Reported measurements

compound, source, diffusion coefficient [cm²/s]
"Ge (for Ge, 1073 K)", lab-measured, 8e-14